Measured properties

Q: What density has been measured for TiO2 (P42/mnm, rutile, theoretical density from unit cell)?
A: 4250 kg/m³.

Q: What density has been measured for Pa (polycrystal, 1200 K)?
A: 14910 kg/m³.

Task: give the experimental result for MgSiO3 (R-3, ilmenite, high-pressure phase, value at zero pressure, 290 K).
Answer: density 3810 kg/m³

Task: give the experimental result for SiO2 (amorphous, before irradiation).
Answer: density 2210 kg/m³

Q: What density has been measured for ZnO (293 K)?
A: 5606 kg/m³.

Q: What density has been measured for BeO (99.5% BeO, 300 K)?
A: 3000 kg/m³.

Task: give the experimental result for CaSO4(H2O)2 (gypsum, 298 K).
Answer: density 2350 kg/m³

Q: What density has been measured for Ce (hexagonal, 293 K)?
A: 6689 kg/m³.

Q: What density has been measured for Pt (1200 K)?
A: 20810 kg/m³.

Q: What density has been measured for Ag (298 K)?
A: 10470 kg/m³.

Task: give the experimental result for Cu.
Answer: density 8906 kg/m³

Q: What density has been measured for NaBO2 (298 K)?
A: 2464 kg/m³.

Q: What density has been measured for SiO2 (C2/c, coesite)?
A: 2930 kg/m³.

Task: give the experimental result for XeO3 (solid, 298 K).
Answer: density 4600 kg/m³

Task: give the experimental result for Cr (298 K).
Answer: density 7189 kg/m³

Task: give the experimental result for Ag (purest grade, 293 K).
Answer: density 10524 kg/m³